Laboratory data

formula & method & formation enthalpy [kcal/mol] \\
\hline
PuCl3 (298 K) & experiment & -229.8 \\
SrS (298 K) & experiment & -108.3 \\